Reported measurements

| formula | linear thermal expansion coefficient [10⁻⁶/K], experimental |
|---|---|
| Zr (polycrystal, hexagonal, 298 K) | 5.9 |
| Cr0.83Fe0.17 (film, electrodeposited, 18% Fe taken as weight percent, 293 to 673 K) | 9.1 |
| SrCl2 (smoothed values, cast specimen, 300 K) | 24.2 |
| As (trigonal, along c, 283 K) | 41 |
| TiC (ceramic, typical value) | 8.5 |
| Bi4Ti3O12 (approximate, along c) | 14 |
| Nb (273 to 873 K) | 7.56 |
| Zn (along c, 293 K) | 65 |
| Mg(OH)2 (along c) | 45 |
| Lu (P63/mmc, A3 (hP2), in the basal plane, 297 K) | 4.8 |
| Al2O3 (R-3c, sapphire, along c, 298 K) | 5.3 |
| Be (253 to 373 K) | 13 |
| C (graphite, 323 K) | 5.94 |
| Pb0.884Cd0.116Te (powder, smoothed fit to measured a(T), 150 K) | 20.2 |
| C (Fd-3m, diamond, 1273 K) | 4.45 |
| Al2O3 (ceramic, 99.5% pure, 298 K) | 6.3 |